Ni75Al19Nb6 (from elastic moduli, Leibfried method, elastic) by measurement -> Debye temperature 464 K
H2 (solid, parahydrogen, calorimetric) by measurement -> Debye temperature 115 K
Cu (from Nernst-Lindemann heat-capacity formula, not Debye function, calorimetric) by measurement -> Debye temperature 320 K
Eu8Ga16Ge30 (type-VIII clathrate, calorimetric) by measurement -> Debye temperature 251 K